CeRhSn
Bandgap: 0 eV

CePtSi2
Bandgap: 0 eV

Ce2CoIn8
Bandgap: 0 eV

Ce4Si3S12
Bandgap: 2.38 eV